Reported measurements

- Nd0.5Ba0.5MnO3 (cation-ordered, A-type): magnetic order (experimental) antiferromagnetic
- CrAlGe (Fddd, polycrystal, TiSi2 type): magnetic order (experimental) ferromagnetic
- CeCoGe3 (2.9 K): magnetic order (experimental) antiferromagnetic
- Nd2Fe12Si2B: magnetic order (experimental) ferromagnetic
- CsMnCr(CN)6: magnetic order (experimental) ferrimagnetic
- LaMn0.95Cr0.05O3 (monoclinic distorted perovskite, A-type): magnetic order (experimental) antiferromagnetic
- NiCoSn: magnetic order (experimental) ferromagnetic
- TlSr2Ca0.4Tb0.6Cu2O7 (Tb ordering, coexists with superconductivity): magnetic order (experimental) antiferromagnetic
- UNAs: magnetic order (experimental) antiferromagnetic
- Dy (P63/mmc, hcp, below 88 K; helical from 88 to 178.5 K): magnetic order (experimental) ferromagnetic
- FeOOH (goethite (α), with defect ferromagnetism): magnetic order (experimental) antiferromagnetic
- CoAl2O4 (Fd-3m, spinel): magnetic order (experimental) antiferromagnetic
- DyCo12B6: magnetic order (experimental) ferrimagnetic
- NiTiF6(H2O)6 (NiSnCl6(H2O)6 type, trigonal): magnetic order (experimental) ferromagnetic
- CoCrFeNi (fcc): magnetic order (experimental) ferromagnetic
- BiFeO3 (film, rhombohedral perovskite, G-type with spiral spin structure): magnetic order (experimental) antiferromagnetic
- CuSiO2(OH)2 (dioptase): magnetic order (experimental) antiferromagnetic
- MnO (rock-salt, type II, (111) ferromagnetic planes): magnetic order (experimental) antiferromagnetic
- GdIn (tetragonal): magnetic order (experimental) antiferromagnetic
- Tb0.64Y0.36Sb (MnO-type magnetic structure): magnetic order (experimental) antiferromagnetic
- MnBr2(H2O)4: magnetic order (experimental) antiferromagnetic
- Fe3C: magnetic order (experimental) ferromagnetic
- Sr(Cu0.98Zn0.02)2O3: magnetic order (experimental) antiferromagnetic
- VSe (distorted NiAs type): magnetic order (experimental) antiferromagnetic
- CuFe2O4: magnetic order (experimental) ferrimagnetic
- GdVO3 (Pnma, GdFeO3-type perovskite, C-type spin order of V): magnetic order (experimental) antiferromagnetic
- Fe2O3 (γ): magnetic order (experimental) ferrimagnetic
- BiFeO3 (G-type with 62 nm spiral spin structure): magnetic order (experimental) antiferromagnetic
- FeVO4: magnetic order (experimental) antiferromagnetic
- FeF3 (with weak ferromagnetism): magnetic order (experimental) antiferromagnetic
- HoMnO3 (P63cm, hexagonal, Mn spins): magnetic order (experimental) antiferromagnetic
- MnCr1.8Al0.2O4 (Fd-3m, spinel): magnetic order (experimental) ferrimagnetic